## Pb (fitted to specific heat curve, calorimetric)
Measured results
Debye temperature: 95 K

## Sn (α (gray), 298 K)
Measured results
Debye temperature: 254 K

## Ir (Fm-3m, fcc, 0 K)
Measured results
Debye temperature: 425 K

## Os (from low-temperature heat capacity, calorimetric)
Measured results
Debye temperature: 500 K

## Ta (resistivity)
Measured results
Debye temperature: 228 K

## Ta0.20W0.80 (Im-3m, A2 (bcc), low-temperature limit, calorimetric)
Measured results
Debye temperature: 354 K

## Cu3AsSe4 (sphalerite type)
Measured results
Debye temperature: 169 K

## InSb
Measured results
Debye temperature: 205 K

## Cu (calorimetric, 14.51 K)
Measured results
Debye temperature: 329.6 K

## Nb0.6Re0.1Zr0.1Hf0.1Ti0.1 (Im-3m, bcc)
Measured results
Debye temperature: 240 K

## Ag (from low-temperature heat capacity, calorimetric)
Measured results
Debye temperature: 225 K

## Al (low-temperature, calorimetric)
Measured results
Debye temperature: 426 K

## Se (at T about half the Debye temperature, calorimetric)
Measured results
Debye temperature: 150 K

## Co (moderate-temperature value)
Measured results
Debye temperature: 385 K

## K (from low-temperature heat capacity, calorimetric)
Measured results
Debye temperature: 99 K

## Hf (P63/mmc, hcp)
Measured results
Debye temperature: 200 K

## CaCO3 (elastic, 298 K)
Measured results
Debye temperature: 495 K

## Cs (Im-3m, bcc)
Measured results
Debye temperature: 39.5 K

## Bi (rhombohedral, calorimetric, 0 K)
Measured results
Debye temperature: 119 K

## CuInS2 (bulk)
Measured results
Debye temperature: 264 K

## Yb (low-temperature limit, from 0.4-4 K heat capacity, calorimetric)
Measured results
Debye temperature: 118.1 K

## Ni (fcc, mean value)
Measured results
Debye temperature: 375 K

## PbTe (Fm-3m, NaCl type)
Measured results
Debye temperature: 163 K

## (Mo0.6Ru0.4)84B16 (amorphous, calorimetric)
Measured results
Debye temperature: 301 K